| composition | Grüneisen parameter, measured |
|---|---|
| KCl (derived from expansion, compressibility and heat capacity) | 1.6 |
| Ca | 1.2 |
| Ti | 1.1 |
| KCl (85 K) | 1.4 |